K2CdSnS4 is a semiconductor with a forbidden gap of 2.2 eV.

Cadmium(II) iodide (CdI2) is a wide-gap material whose forbidden gap is 3.5 eV.

The conduction band of CdYb2S4 lies 2.5 eV above its valence band.

CdAg is a metal, with no forbidden gap.